Laboratory data

## Cr (film, at 2500 nm, indicative, varies with preparation)
Experimental results
extinction coefficient: 7.638

## Ag (at 560 nm, 273 K)
Experimental results
extinction coefficient: 3.45

## Se (at 488 nm, along c)
Experimental results
extinction coefficient: 1.29

## Sn (at 668 nm, bulk metal)
Experimental results
extinction coefficient: 5.007

## Ti (film, at 2500 nm, indicative, varies with preparation)
Experimental results
extinction coefficient: 5.39

## MoSi2 (I4/mmm, at 1239.8 nm, C11b, along c)
Experimental results
extinction coefficient: 1.634

## Pt (at 4762 nm)
Experimental results
extinction coefficient: 20

## Ir (at 590.4 nm)
Experimental results
extinction coefficient: 4.48

## Cu (red light)
Experimental results
extinction coefficient: 3.15

## Fe3AlC0.8 (at 555 nm)
Experimental results
extinction coefficient: 2.35

## Cr (at 193 nm)
Experimental results
extinction coefficient: 1.65

## AuInTe2 (amorphous, film, at 650 nm)
Experimental results
extinction coefficient: 1.1

## Cu (at 365 nm, bulk copper)
Experimental results
extinction coefficient: 2.071

## Au (film, at 450 nm, thin film deposited in vacuum)
Experimental results
extinction coefficient: 1.88

## Al (at 58.4 nm)
Experimental results
extinction coefficient: 0.018

## SiC (at 400 nm, hexagonal, in the basal plane)
Experimental results
extinction coefficient: 0.000191

## Al (at 190.7 nm)
Experimental results
extinction coefficient: 2.173

## C (at 200 nm, graphite, in the basal plane, 298 K)
Experimental results
extinction coefficient: 1.3102

## V (at 633 nm)
Experimental results
extinction coefficient: 2.96

## Pd (at 20000 nm)
Experimental results
extinction coefficient: 70.2

## Pt (at 589 nm)
Experimental results
extinction coefficient: 4.28

## Cu (film, at 1030 nm)
Experimental results
extinction coefficient: 5.6

## Cu (film, at 600 nm, vacuum-deposited thin film)
Experimental results
extinction coefficient: 2.98

## Au (at 2000 nm)
Experimental results
extinction coefficient: 15.4